Experimental results

| compound | shear modulus [GPa], lab-measured |
|---|---|
| GaP (F-43m, zincblende, isotropic polycrystal average) | 58 |
| ZrSiO4 (I41/amd, zircon, Hill average from single-crystal elastic constants, 298 K) | 109 |
| MgO (ceramic, porosity 2%, 573 K) | 114 |
| ZrB2 | 205 |